Values from experiment

formula & method & Young's modulus [GPa] \\
\hline
Tl (hcp) & experiment & 8 \\
BeO (ceramic, approximately 5% porosity) & experiment & 310 \\